Values from experiment

As measured, Mg1.826Fe0.162SiO4 (olivine, 298 K) is found to have a density of 3.316 g/cm³.